The valence and conduction bands of CF0.5 are separated by about 2.2 eV. LuNiBC is a metal (E_g = 0 eV).